Experimental results

compound & method & monoclinic angle β [°] \\
\hline
OsPS (arsenopyrite type, 298 K) & experiment & 110.8 \\
KAu(NO3)4 & experiment & 128.6 \\